When LaOCl (P4/nmm, PbFCl type, 298 K) is measured, the unit cell is a = 4.12 Å, c = 6.882 Å.

When SmCo8.23Mn3.77 (I4/mmm, ThMn12 type) is measured, the unit cell is a = 8.473 Å, c = 4.746 Å.

Researchers measured CsI (Pm-3m, CsCl structure) and found that its unit cell is a = 4.562 Å.

Researchers measured MnFe(SiO3)2 (pyroxmangite, 298 K) and found that its unit cell is a = 7.56 Å, b = 17.45 Å, c = 6.67 Å.

When GaLi3N2 (E9_d) is measured, the unit cell is a = 9.594 Å.

When CuAl2 (stable tetragonal) is measured, the unit cell is a = 6.054 Å, c = 4.864 Å.

When Bi2Sr2CuO6 (Bi2201) is measured, the unit cell is c = 24.61 Å.

Researchers measured NaZn13 (Fm-3c, D2_3) and found that its unit cell is a = 12.284 Å.

When Nb2Se9 (triclinic) is measured, the unit cell is a = 8.183 Å, b = 8.323 Å, c = 13.084 Å.

Researchers measured CaZn2(PO4)2(H2O)2 (scholzite) and found that its unit cell is a = 17.149 Å, b = 22.236 Å, c = 6.667 Å.

When BeS (F-43m, zincblende, 298 K) is measured, the unit cell is a = 4.85 Å.

Researchers measured Ni50Ga42Ge8 (P213, B20) and found that its unit cell is a = 4.64 Å.

Researchers measured TaSe2 (2H) and found that its unit cell is c = 12.7 Å.

Researchers measured BaCrO3 (P63/mmc, 4H) and found that its unit cell is a = 5.66 Å, c = 9.357 Å.

When BN (R3m, rhombohedral) is measured, the unit cell is a = 2.507 Å, c = 10 Å.

When CsSb (orthorhombic) is measured, the unit cell is a = 7.575 Å, b = 7.345 Å, c = 13.273 Å.